Measured properties

| formula | heat of adsorption [kcal/mol], experimental |
|---|---|
| W (dilute layer, chemisorption, for B) | 140 |
| Fe (per N atom relative to free atom, averaged, densest face, for N) | 140 |
| W (chemisorption, for CO) | 100 |
| C (powder, uncoated graphitized carbon, low coverage, for pyridine, 373 to 423 K) | 10 |